Values from experiment

Si ((100) face, n-type, metastable silicide, with Pt2Si3) | experimental | Schottky barrier for electrons 0.74 eV